Measured properties

Q: What core-level binding energy has been measured for Cu (2p3/2, median of many spectrometers, for Cu)?
A: 932.6 eV.

Task: give the experimental result for Yb2Hf2O7 (4f, ionization energy from vacuum level, lower-energy peak, for Yb).
Answer: core-level binding energy 15 eV

Task: give the experimental result for K3Mn(NO)(CN)5 (1s, nitrosyl nitrogen, for N).
Answer: core-level binding energy 399.7 eV

Q: What core-level binding energy has been measured for Ga2O3 (powder, monoclinic, 1s, for O)?
A: 530.7 eV.

Q: What core-level binding energy has been measured for Lu(IO3)3 (4f, ionization energy from vacuum level, for Lu)?
A: 16.8 eV.

Q: What core-level binding energy has been measured for (NbSe4)3I (3d5/2, for Nb)?
A: 204.02 eV.

Q: What core-level binding energy has been measured for Cs11O3Rb7 (1s, for O)?
A: 532 eV.

Q: What core-level binding energy has been measured for TiO2 (I41/amd, film, anatase, O 2s, for O)?
A: 22.8 eV.

Q: What core-level binding energy has been measured for In (4s, for In)?
A: 122.7 eV.

Task: give the experimental result for Pt (4p3/2, for Pt).
Answer: core-level binding energy 519.3 eV

Q: What core-level binding energy has been measured for Mo0.9Re0.1S2 (3d5/2, Mo surrounded by 6 Mo atoms, for Mo)?
A: 229.6 eV.

Q: What core-level binding energy has been measured for CeFe4P12 (2p3/2, for Fe)?
A: 707.2 eV.

Q: What core-level binding energy has been measured for SnIn4S8 (powder, cubic, 3d5/2, for In, 298 K)?
A: 444.5 eV.

Task: give the experimental result for Th (4p3/2, for Th).
Answer: core-level binding energy 968 eV

Q: What core-level binding energy has been measured for CeO2 (O 1s, lattice oxygen, O2-adsorbed sample, for O)?
A: 529.1 eV.

Q: What core-level binding energy has been measured for Ag (3p1/2, for Ag)?
A: 603.7 eV.

Task: give the experimental result for TaN (film, 4f7/2, after 40 s Ar+ sputtering, C 1s at 284.8 eV, for Ta).
Answer: core-level binding energy 22.5 eV

Task: give the experimental result for TiO2 (film, N 1s, substitutional N dopant (about 1 at% total N), approximate, for N).
Answer: core-level binding energy 396 eV

Task: give the experimental result for SiC (film, 1s, sputter-etched film, for C).
Answer: core-level binding energy 283.2 eV

Q: What core-level binding energy has been measured for Al2O3 (film, Al 2p, component of native passive layer on Ti6Al4V film, for Al)?
A: 73.6 eV.

Task: give the experimental result for Pr (4d, doublet unresolved, for Pr).
Answer: core-level binding energy 115.1 eV

Q: What core-level binding energy has been measured for MgO (Mg 1s, for Mg)?
A: 1303.9 eV.

Task: give the experimental result for SnO2 (O 1s, average of database entries, for O).
Answer: core-level binding energy 530.6 eV

Task: give the experimental result for Li2Si2O5 (amorphous, Li 1s, pristine glass, for Li).
Answer: core-level binding energy 54.7 eV

Task: give the experimental result for K2SiF6 (2p3/2, charging-corrected, relative to vacuum, for K).
Answer: core-level binding energy 298.8 eV

Task: give the experimental result for Zn0.98Mn0.02O (P63mc, polycrystal, wurtzite, 2p3/2, Mn2+ component, for Mn).
Answer: core-level binding energy 640 eV

Task: give the experimental result for RbBr (3s1/2, for Br).
Answer: core-level binding energy 255.9 eV

Task: give the experimental result for PdCl2 (3d3/2, for Pd).
Answer: core-level binding energy 342.6 eV

Q: What core-level binding energy has been measured for InCl3 (3d5/2, for In)?
A: 447.1 eV.

Q: What core-level binding energy has been measured for SnO (film, tetragonal, 3d3/2, for Sn)?
A: 494.48 eV.

Q: What core-level binding energy has been measured for In2O3 (3d5/2, for In)?
A: 444.8 eV.

Q: What core-level binding energy has been measured for TiO2 (P42/mnm, film, rutile, Ti 2p1/2, Ti4+, C 1s at 284.6 eV, for Ti)?
A: 464.6 eV.